- FeMnO3 (Ia-3, bixbyite, below 36 K; ferrimagnetic at room temperature): magnetic order (experimental) antiferromagnetic
- Mn3Ge: magnetic order (experimental) antiferromagnetic